Laboratory data

UF3Cl (at 589 nm, monoclinic, greatest principal value) | experimental | refractive index 1.755